{"formula": "Fe (α, for Co)", "source": "measured", "activation energy of diffusion [eV]": 2.8}